Laboratory data

formula	unit cell (experimental)
LaF3 (LaF3 type)	c = 7.34 Å
SmNi0.25Ga1.75 (P63/mmc, CaIn2 type)	a = 4.34 Å, c = 7.57 Å
KFe2S3 (rasvumite)	a = 9.04 Å, b = 11.02 Å, c = 5.43 Å
(H2GaNH2)3 (monoclinic, 106 K)	a = 5.76 Å, b = 8.51 Å, c = 8.08 Å